Values from experiment

composition & method & heat capacity [J/(mol K)] \\
\hline
Sb (mean over range, 288 to 300.5 K) & experiment & 25.42 \\
BeO (293 K) & experiment & 25 \\
SrTiO3 (tabulated as constant-volume specific heat, 300 K) & experiment & 98.5 \\
Cs (bcc, 298 K) & experiment & 32.2 \\